{"formula": "Si (for Bi)", "source": "measured", "defect level below the conduction band [eV]": 0.0706}
{"formula": "CdSnP2 (acceptor, ground state of copper-related complex centre, from emission band maximum, for Cu, 80 K)", "source": "measured", "defect level below the conduction band [eV]": 1.07}
{"formula": "Si (donor (0/+), DLTS activation energy, for TiH2 complex)", "source": "measured", "defect level below the conduction band [eV]": 0.37}
{"formula": "C (diamond, deep donor, substitutional, for N)", "source": "measured", "defect level below the conduction band [eV]": 1.7}
{"formula": "GaP (isoelectronic electron trap, adjacent Zn on Ga and O on P sites, for Zn-O complex)", "source": "measured", "defect level below the conduction band [eV]": 0.3}
{"formula": "SiC (P63mc, 6H, donor, for N)", "source": "measured", "defect level below the conduction band [eV]": 0.081}
{"formula": "Si (interstitial B, single donor (0/+), negative-U, for B)", "source": "measured", "defect level below the conduction band [eV]": 0.12}
{"formula": "FeSi2 (ceramic, low-temperature semiconducting phase, donor, Fe0.9Co0.1Si2, heavily doped, for Co)", "source": "measured", "defect level below the conduction band [eV]": 0.013}